Measured properties

CaFeAsF (powder) was studied experimentally, and its Néel temperature equals 114 K. CeFeAsO (ZrCuSiAs type, Fe spin-density-wave ordering) was studied experimentally, and its Néel temperature equals 140 K. As measured, Ba2LiOsO6 (Fm-3m, double perovskite) is found to have a Néel temperature of 8 K. Er was studied experimentally, and its Néel temperature equals 86 K.